## ErNi0.90Al1.10 (P-62m, Fe2P type, for Er)
Experimental results
effective paramagnetic moment: 9.85 μB

## K4Fe(CN)6 (low-spin d6, only temperature-independent paramagnetism, for Fe, 300 K)
Experimental results
effective paramagnetic moment: 0.35 μB